Laboratory data

By experiment, one obtains for CaF2 (for F) a vacancy migration energy of 12.9 kcal/mol. By experiment, one obtains for NaCl (from low-temperature extrinsic diffusion, for Na) a vacancy migration energy of 17.7 kcal/mol. Measurements on NaCl (anion vacancy, for Cl) yield a vacancy migration energy of 26 kcal/mol. Measurements on PbBr2 (anion vacancy, for Br) yield a vacancy migration energy of 7 kcal/mol. By experiment, one obtains for LiCl (for Li) a vacancy migration energy of 9 kcal/mol. By experiment, one obtains for NaBr (for Na) a vacancy migration energy of 18 kcal/mol. Measurements on KCl (cation vacancy, for K) yield a vacancy migration energy of 18 kcal/mol. By experiment, one obtains for KCl (for K) a vacancy migration energy of 18 kcal/mol. By experiment, one obtains for NaBr (cation vacancy, for Na) a vacancy migration energy of 18 kcal/mol.